Measured properties

Pb6Bi2Se9 (orthorhombic, X-ray density) | lab-measured | density 8.1 g/cm³
Al2O3 (polycrystal, polycrystalline fibre) | lab-measured | density 4 g/cm³
CaO (298 K) | lab-measured | density 3.2 g/cm³
Al2SiO5 (sillimanite, 298 K) | lab-measured | density 3.2 g/cm³
Sb13Se16Br2(AlCl3.20Br0.80)5 (triclinic, calculated from X-ray cell) | lab-measured | density 4 g/cm³
Mg5Si2O10H2 (P21/c, chondrodite) | lab-measured | density 3.1 g/cm³
PuI3 | lab-measured | density 6.9 g/cm³
HfF4 (monoclinic) | lab-measured | density 7.1 g/cm³
YVO4 (I41/amd, zircon, calculated from X-ray cell) | lab-measured | density 4.2 g/cm³
H2O (ice VIII, high-pressure phase at atmospheric pressure, 100 K) | lab-measured | density 1.5 g/cm³
SiO2 (silica filler) | lab-measured | density 2.6 g/cm³
Ca3Al2O6 | lab-measured | density 3 g/cm³
Sc(OH)(NO3)2(H2O)3 (triclinic) | lab-measured | density 1.9 g/cm³
Zn2SnO4 (Fd-3m, spinel) | lab-measured | density 6.4 g/cm³
Mg(UO2)2(SiO3OH)2(H2O)6 (sklodowskite) | lab-measured | density 3.6 g/cm³
SiO2 (cristobalite, specific gravity, 298 K) | lab-measured | density 2.3 g/cm³
KOCN (tetragonal) | lab-measured | density 2.1 g/cm³
K6Pr4(SO4)9(H2O)8 (C2/c, X-ray density) | lab-measured | density 3 g/cm³
Cr3C2 (theoretical density, 297 K) | lab-measured | density 6.7 g/cm³
B20H26 (tetragonal, 298 K) | lab-measured | density 1.1 g/cm³
TaS3 | lab-measured | density 6 g/cm³
FeAl2O4 (Fd-3m, hercynite, 298 K) | lab-measured | density 4.3 g/cm³